Values from experiment

As measured, Ge (acceptor, 0/-, substitutional, for Ni) is found to have a defect level above the valence band of 0.23 eV.

Si (double donor, (+/++) transition, for Al interstitial) was studied experimentally, and its defect level above the valence band equals 0.17 eV.

As measured, GaAs (acceptor, substitutional Cu on Ga site, approximate, low temperature, for Cu) is found to have a defect level above the valence band of 0.15 eV.

Si (donor 0/+, interstitial Cr paired with B, for Cr-B pair) was studied experimentally, and its defect level above the valence band equals 0.28 eV.

Si (single acceptor, p-type, for NiH2) was studied experimentally, and its defect level above the valence band equals 0.58 eV.

ZnGeP2 (acceptor, heavy doping, for Ga) was studied experimentally, and its defect level above the valence band equals 0.06 eV.

As measured, C (Fd-3m, diamond, acceptor, substitutional, low boron concentration, for B, 298 K) is found to have a defect level above the valence band of 0.378 eV.

GaAs (shallow acceptor, Ga site, for Be) was studied experimentally, and its defect level above the valence band equals 0.028 eV.